- TiO2 (I41/amd, anatase, to a new form, possibly PbO2 or CaCl2 structure): transition pressure (measured) 26 kbar
- Si (shock stress, first transition, along [111]): transition pressure (measured) 101 kbar
- ZnSe (F-43m, zincblende, to metallic high-pressure phase): transition pressure (measured) 137 kbar
- MnCr2S4 (Fd-3m, spinel, to monoclinic cation-deficient NiAs-type structure, 1203 K): transition pressure (measured) 28 kbar
- MnCr2S4 (Fd-3m, spinel, to monoclinic cation-deficient NiAs-type structure, 513 K): transition pressure (measured) 53 kbar
- AgCl (Fm-3m, NaCl type, to HgS (cinnabar) structure): transition pressure (measured) 76 kbar
- ZnS (on up-stroke): transition pressure (measured) 150 kbar
- Ge (semiconductor to metal, more close-packed structure, approximate): transition pressure (measured) 100 kbar
- RbCl (Fm-3m, NaCl type, to CsCl structure): transition pressure (measured) 4.9 kbar
- Sm4Bi3 (I-43d, anti-Th3P4, approximate, breakdown of anti-Th3P4 structure, after isostructural valence transition): transition pressure (measured) 100 kbar
- AgI (Fm-3m, NaCl type, to tetragonal structure): transition pressure (measured) 97 kbar
- InAs (Fm-3m, rocksalt, to beta-tin structure, 298 K): transition pressure (measured) 170 kbar
- Fe (pressure calibration point): transition pressure (measured) 131 kbar
- CeP (γ-Ce-like to α-Ce-like state, approximate): transition pressure (measured) 100 kbar
- BaMnO3 (BaMnO3-I, to BaMnO3-II, with heating): transition pressure (measured) 30 kbar
- GaP (semiconductor to opaque low-resistance phase, increasing pressure): transition pressure (measured) 220 kbar
- H2O (C2/c, ice V, to ice VI, 273.31 K): transition pressure (measured) 6.3 kbar
- La (P63/mmc, dhcp, to fcc, approximate, 298 K): transition pressure (measured) 25 kbar
- Co2SiO4 (Pnma, olivine, to spinel, 1173 K): transition pressure (measured) 68 kbar
- Cs (approximate, first phase change on compression): transition pressure (measured) 23 kbar
- SmS (black, to gold intermediate-valence phase, approximate, 298 K): transition pressure (measured) 6 kbar
- TeO2 (P41212, tetragonal, to orthorhombic (D2^2), continuous, approximate): transition pressure (measured) 9 kbar
- CdS (P63mc, wurtzite, to NaCl structure): transition pressure (measured) 20 kbar
- Sn (I, to Sn II): transition pressure (measured) 100 kbar
- KCl (Fm-3m, B1 (NaCl type), to B2 (CsCl type), 296 K): transition pressure (measured) 20 kbar
- KNO3 (Pnma, II, to KNO3-IV (orthorhombic Pnma), approximate, 298 K): transition pressure (measured) 3 kbar
- KBr (Fm-3m, rock salt, to CsCl structure, 298 K): transition pressure (measured) 18 kbar
- Tl (II, to Tl III, equilibrium, 298 K): transition pressure (measured) 37 kbar
- Fe3O4 (onset under shock compression): transition pressure (measured) 230 kbar
- GaP (cubic, to metallic high-pressure phase, approximate, ruby scale): transition pressure (measured) 220 kbar
- ZnS (F-43m, zincblende, to rocksalt, approximate value): transition pressure (measured) 150 kbar
- H2O (ice III, to ice V, 256 K): transition pressure (measured) 3.5 kbar